[experimental] Cs (atomization enthalpy at 25 C, 298 K): cohesive energy = 76.5 kJ/mol
[experimental] Li (bcc): cohesive energy = 158 kJ/mol
[experimental] Th (sublimation enthalpy to atoms): cohesive energy = 602 kJ/mol
[experimental] Zn (standard atomisation enthalpy at 298 K, 298 K): cohesive energy = 130 kJ/mol